Reported measurements

CoBr2(H2O)2 (low-temperature packing arrangement, chains along b, 77 K) | measured | monoclinic angle β 91 °
(NH4)11.41Na1.36Al13.36Si22.64O72.45(H2O)20.6 (phillipsite) | measured | monoclinic angle β 125 °
Ba(OH)2(H2O)8 | measured | monoclinic angle β 99 °
BaI2(H2O)2 | measured | monoclinic angle β 113 °
Nd2(SO4)3(H2O)5 (monoclinic C2/c) | measured | monoclinic angle β 120 °
(La0.19Sm0.21Dy0.21Er0.20Gd0.19)2O3 (powder, B-type monoclinic, annealed at 1100 C, coexisting with C-type) | measured | monoclinic angle β 101 °
Na8Eu2(Si2S6)2 (monoclinic) | measured | monoclinic angle β 107 °
KGdP4O12 (α) | measured | monoclinic angle β 92 °
K3Y(SO4)3 (powder, structure type 2, monoclinic) | measured | monoclinic angle β 111 °